Laboratory data

| formula | elastic constant C12 [GPa], measured |
|---|---|
| Sn (I41/amd, β (white tin), tetragonal, adiabatic, 301 K) | 58.5 |
| Mg2Sn (Fm-3m) | 20.8 |
| Au0.5758Ni0.4242 (Fm-3m, A1, adiabatic, 298 K) | 156 |
| Y3Fe5O12 (cubic, 298 K) | 110.6 |
| InP (F-43m, zinc blende, 300 K) | 57.3 |
| Fe3Si (Fm-3m, DO3) | 156.27 |
| Nb (663 K) | 123.2 |
| W (Im-3m, bcc, 298 K) | 204.4 |